| compound | band gap [eV], measured |
|---|---|
| Li2SrSi2N4 | 3.9 |
| CuInS2 (I-42d, chalcopyrite, at Gamma, 298 K) | 1.53 |
| Ga0.51In0.49P (direct, approximate) | 1.9 |
| GaAs (direct, E0 critical point, below 5 K) | 1.52 |
| In0.01Ga0.99As (film, lattice-matched to Ge) | 1.4 |
| AlSb (F-43m, zincblende, 0 K) | 1.75 |
| Pb2GeSe4 (α, monoclinic) | 1.42 |
| BaTiO3 (tetragonal) | 3.3 |
| V2O5 (orthorhombic, semiconducting state, below transition temperature) | 2.24 |
| CuInS2 (I-42d, chalcopyrite, direct) | 1.55 |
| InSb (amorphous, electrical (thermal) gap, conductivity versus temperature) | 0.55 |
| InP | 1.28 |
| TiO2 (film, ALD film, x in TiOx about 2) | 3.35 |
| LiZnAs (F-43m, direct) | 1.5 |
| ZnSe (0 K) | 2.83 |
| C (diamond, 300 K) | 5.4 |
| Al0.87Ga0.13N (film, direct, extrapolated from squared intensity onset, EELS) | 6.09 |
| AlSb (300 K) | 1.65 |
| AlSb (F-43m, sphalerite, indirect, 4 K) | 1.69 |
| AlAs (indirect, 0 K) | 2.23 |
| BaBi2Nb2O9 (tetragonal) | 3.3 |
| EuO (between 4f and 5d states) | 1.12 |
| CdS (direct, from analysis of temperature dependence, 300 K) | 2.49 |
| CdSe (approximate value) | 1.7 |